Laboratory data

compound, source, Curie temperature [K]
"MnGaGe (P4/nmm, Cu2Sb type)", lab-measured, 453
(Co0.5Mn0.5)2P (approximate), lab-measured, 583
Ni91.0Co0.4Al8.3 (polycrystal), lab-measured, 410
"Gd2(Fe0.99Mo0.01)17 (R-3m, polycrystal, rhombohedral Th2Zn17 type, nominal composition)", lab-measured, 442
"Mn47.0Ni41.8Sn11.2 (powder, martensite, as-prepared, main phase of two-phase Mn50Ni40Sn10, at 0.1 T)", lab-measured, 144
"NdFe12B6 (metastable phase, impure sample)", lab-measured, 230
"LaMnSi (P4/nmm, PbFCl type)", lab-measured, 295
"La0.3Eu0.2Ca0.3Sr0.2MnO3 (Pnma, ceramic, orthorhombic perovskite, charge-ordered sample)", lab-measured, 75
"Ba3Co2Fe24O41 (P63/mmc, Z-type hexaferrite)", lab-measured, 680
"SmFe10.5V1.5 (I4/mmm, ThMn12 type)", lab-measured, 620
"(Fe0.8Ni0.2)90Zr10 (amorphous, annealed)", lab-measured, 473
"La0.7Ca0.3MnO3 (ceramic, orthorhombic perovskite)", lab-measured, 263